Experimental results

composition & method & refractive index \\
\hline
ZnS (F-43m, at 589 nm, zincblende, natural crystal, corrected for 0.22% FeS impurity) & experiment & 2.3682 \\
KAlSi3O8 (at 589 nm, orthoclase, anisotropic crystal) & experiment & 1.524 \\